Researchers measured Cu2CdGeS4 (reported as congruent) and found that its melting point is 1021 °C.

When Bi2Sr2CaCu2O8 (film, Bi-2212, partial melting, DTA peak, thick film on silver, cation ratio 2.09:2.03:0.78:2.11, in 1% O2/99% Ar) is measured, the melting point is 856.5 °C.

Researchers measured Cu (Fm-3m, fcc, liquidus, 99.95% Cu with 0.04% O) and found that its melting point is 1083 °C.

Researchers measured GdAlO3 and found that its melting point is 2000 °C.

Researchers measured KTaO3 (Pm-3m, cubic perovskite) and found that its melting point is 1357 °C.

When Rh5Si3 is measured, the melting point is 1470 °C.

Researchers measured TaCl5 and found that its melting point is 211 °C.

Researchers measured Cu2CoSiS4 (incongruent) and found that its melting point is 985 °C.

Researchers measured Y3Fe5O12 (cubic) and found that its melting point is 1555 °C.

Researchers measured SrF2 (approximate) and found that its melting point is 1450 °C.

Researchers measured PbTiO3 and found that its melting point is 1290 °C.

Researchers measured KOH(H2O) and found that its melting point is 143 °C.

Researchers measured RuO4 (brown) and found that its melting point is 27 °C.

When KrF2(SbF5)2 is measured, the melting point is 50 °C.

When CdGd2Te4 (I-43d, Th3P4 type, incongruent) is measured, the melting point is 1150 °C.

Researchers measured Yb and found that its melting point is 823 °C.